According to lab measurements, InSbS3 (α, 297 K) has a unit cell of a = 9.3 Å, b = 3.816 Å, c = 13.348 Å.
According to lab measurements, SiC (P3m1, 10H) has a unit cell of a = 3.08 Å, c = 25.18 Å.
In the laboratory, Ni0.730P0.195Sn0.075 (Fm-3m, C6Cr23 type, composition from microprobe) shows a unit cell of a = 11.118 Å.
According to lab measurements, GaP0.4As0.6 has a unit cell of a = 5.568 Å.
In the laboratory, ThB4 (P4/mbm, ceramic, UB4 type, hot-pressed) shows a unit cell of a = 7.258 Å, c = 4.113 Å.
According to lab measurements, Ge (cubic) has a unit cell of a = 5.658 Å.
According to lab measurements, Co3V2O8 has a unit cell of a = 6.03 Å, b = 11.486 Å, c = 8.312 Å.
According to lab measurements, Sr1.25La0.5Ba0.25FeMoO6 (Fm-3m, polycrystal, cubic double perovskite) has a unit cell of a = 7.922 Å.
In the laboratory, Ba0.95Ca0.05Ti0.95Zr0.03Sn0.02O3 (orthorhombic perovskite, coexists with tetragonal phase, 298 K) shows a unit cell of a = 3.996 Å, b = 5.667 Å, c = 5.679 Å.
According to lab measurements, Tl3AsS3 (R3m, ellisite, hexagonal axes) has a unit cell of a = 9.571 Å, c = 6.989 Å.
According to lab measurements, Sr1.85Eu0.15FeMoO6 (Fm-3m, cubic double perovskite, 21.20% Fe/Mo antisite defects) has a unit cell of a = 7.883 Å.
In the laboratory, FeRh (prepared chemically, 293 K) shows a unit cell of a = 2.987 Å.